Measured properties

By experiment, one obtains for La(NO3)3(H2O)6 (triclinic) a unit cell of a = 8.92 Å, b = 10.71 Å, c = 6.65 Å.

Measurements on Na3Sc2(PO4)3 (monoclinic, unique axis c, gamma = 127.15 deg) yield a unit cell of c = 8.93 Å.

Measurements on BaIn2P2 (monoclinic, 90 K) yield a unit cell of a = 9.97 Å, b = 4.18 Å, c = 12.98 Å.

By experiment, one obtains for LiH (Fm-3m, rock-salt, deuteride, 7LiD isotopic composition, 83 K) a unit cell of a = 4.05 Å.

By experiment, one obtains for AuZn (Pm-3m, B2) a unit cell of a = 3.14 Å.

By experiment, one obtains for Gd2O3 (monoclinic) a unit cell of a = 14.06 Å, b = 3.57 Å, c = 8.76 Å.

Measurements on Cd(OH)N3 (α) yield a unit cell of c = 7.1 Å.

By experiment, one obtains for Pb2Se2O7 (orthorhombic) a unit cell of a = 13.51 Å, b = 5.62 Å, c = 9.27 Å.

Measurements on CaTi2O4(OH)2 (kassite) yield a unit cell of a = 8.99 Å, b = 9.55 Å, c = 5.26 Å.

By experiment, one obtains for U3Si (I4/mcm, tetragonal) a unit cell of a = 6.03 Å, c = 8.7 Å.

By experiment, one obtains for Zn1.25In2.5S3Se2 (trigonal) a unit cell of a = 3.93 Å, c = 31.83 Å.

Measurements on TlTe (I4/mcm, tetragonal) yield a unit cell of a = 12.94 Å, c = 6.16 Å.